By experiment, one obtains for EuCu2Ge2 a Curie-Weiss temperature of -20 K. By experiment, one obtains for TbMn4Al8 (I4/mmm, ThMn12 type) a Curie-Weiss temperature of 7 K. By experiment, one obtains for CsMnBr3 (P63/mmc, CsNiCl3 type, from 195 to 297 K data) a Curie-Weiss temperature of -167 K. Measurements on K2Re(NCS)6 yield a Curie-Weiss temperature of -149 K. By experiment, one obtains for TbCo2Ge2 (I4/mmm, powder, ThCr2Si2 type) a Curie-Weiss temperature of -22 K. Measurements on FeF2 (bct magnetic-ion lattice) yield a Curie-Weiss temperature of -117 K. By experiment, one obtains for CuClLa(Nb0.8Ta0.2)2O7 (P4/mmm) a Curie-Weiss temperature of -5.6 K. Measurements on ZnV2O4 (spinel, approximate, Curie-Weiss fit) yield a Curie-Weiss temperature of -850 K.